Experimental results

| formula | thermal conductivity [W/(m K)], experimental |
|---|---|
| Ge (773 K) | 20 |